Measured properties

CuAsSe2 by measurement -> melting point 415 °C
CsSbCl6 (β) by measurement -> melting point 560 °C
La2Te3 (I-43d, Th3P4-defect structure) by measurement -> melting point 1485 °C
Ni2Al3 (incongruent) by measurement -> melting point 1132 °C
LiNbO3 (stoichiometric) by measurement -> melting point 1260 °C
FeCl3 (in chlorine atmosphere) by measurement -> melting point 308 °C
HfC by measurement -> melting point 3940 °C
Nb2C (γ, incongruent (peritectic)) by measurement -> melting point 3035 °C
YVO4 (I41/amd, zircon, Nd-doped) by measurement -> melting point 1810 °C
C3O2 by measurement -> melting point -107 °C
Cu2CdSnTe4 (incongruent) by measurement -> melting point 470 °C
AsI3 by measurement -> melting point 140.7 °C
V by measurement -> melting point 1903 °C
KBi6.33S10 (defect cosalite type) by measurement -> melting point 710 °C
Ca5(PO4)3F by measurement -> melting point 1650 °C
K2TaF7 (monoclinic) by measurement -> melting point 760 °C
ZrN (fcc) by measurement -> melting point 2950 °C
Na5I3(OH)2 (incongruent) by measurement -> melting point 295 °C
CsCl by measurement -> melting point 645 °C
KGaCl4 by measurement -> melting point 228 °C
SiO2 (α-cristobalite (high-temperature)) by measurement -> melting point 1713 °C
YbIn2Se4 (congruent) by measurement -> melting point 970 °C
PuSi by measurement -> melting point 1550 °C
TaN (ε) by measurement -> melting point 3093 °C
LiAsF6 by measurement -> melting point 340 °C
CaSiO3 (pseudowollastonite (α), congruent) by measurement -> melting point 1540 °C
NaCl (cubic) by measurement -> melting point 801 °C
K3PO4(H2O)7 (congruent) by measurement -> melting point 45 °C
CdSnAs2 by measurement -> melting point 615 °C
Ni (film, electroplated, as deposited) by measurement -> melting point 1455 °C
Mg2Si (congruent) by measurement -> melting point 1100 °C
Tl4Sn3Se8 (congruent) by measurement -> melting point 475.9 °C